Laboratory data

In the laboratory, BaSO4 (Pnma, at 589 nm, baryte, natural, about 3% Sr, greatest principal value) shows a refractive index of 1.649.

According to lab measurements, Zn2(AsO4)(OH) (Pnnm, at 589 nm, adamite, natural, Laurium, greatest principal value) has a refractive index of 1.758.

In the laboratory, CaWO4 (I41/a, at 589 nm, scheelite, least principal value) shows a refractive index of 1.918.

According to lab measurements, Mg3Si4O10(OH)2 (at 589 nm, talc, single listed value for anisotropic crystal) has a refractive index of 1.58.

According to lab measurements, (NH4)2GeF6 (P-3m1, at 589 nm, trigonal, along c) has a refractive index of 1.425.

In the laboratory, LiF (at 4300 nm) shows a refractive index of 1.3432.

In the laboratory, Fe(UO2)2(AsO4)2(H2O)12 (P42/n, at 589 nm, kahlerite, along c) shows a refractive index of 1.632.

In the laboratory, PbMoO4 (at 546.07 nm, in the basal plane, 292.65 K) shows a refractive index of 2.4393.

According to lab measurements, Al2(SO4)3(H2O)12.5 (at 589 nm, alunogen, dehydrated by heating to 75 C, water content approximate, least principal value) has a refractive index of 1.483.

In the laboratory, Ag (film, at 10000 nm, evaporated) shows a refractive index of 10.8.

According to lab measurements, BeAl2O4 (alexandrite, Cr-doped, along c) has a refractive index of 1.735.

According to lab measurements, As2S3 (amorphous, at 1060 nm, 298 K) has a refractive index of 2.5.

According to lab measurements, HIO3 (at 633 nm, α, least principal value) has a refractive index of 1.8365.

According to lab measurements, TiO2 (P42/mnm, at 598 nm, rutile, along c, 298 K) has a refractive index of 2.899.

According to lab measurements, KCl (Fm-3m, at 656.3 nm, sylvite, Fraunhofer C line, 293 K) has a refractive index of 1.4871.

According to lab measurements, Mg(OH)2 (at 589 nm, brucite, single value) has a refractive index of 1.57.

According to lab measurements, Ca2(UO2)3(PO4)2(OH)4(H2O)4 (Pbca, at 589 nm, phurcalite, middle principal value) has a refractive index of 1.73.

According to lab measurements, Fe4(AsO4)2O3 (P-1, at 589 nm, angelellite, natural mineral with some Sb, least principal value) has a refractive index of 2.13.

In the laboratory, Fe (at 10600 nm) shows a refractive index of 5.97.

In the laboratory, SiC (at 589 nm, moissanite, hexagonal, along c) shows a refractive index of 2.69.

According to lab measurements, Mg(BO2)2(H2O)3 (P42/m, at 589 nm, pinnoite, along c) has a refractive index of 1.575.

According to lab measurements, MnMoO4 (mean index, strongly birefringent) has a refractive index of 2.11.

According to lab measurements, KMg3AlSi3O10(OH)2 (at 589 nm, phlogopite, least principal value) has a refractive index of 1.56.

According to lab measurements, NaF (at 640 nm, 298 K) has a refractive index of 1.3246.